Reported measurements

Researchers measured Be2C and found that its Poisson's ratio is 0.1.